Task: give the experimental result for InSb (light holes, 300 K).
Answer: hole mass 0.015 m_e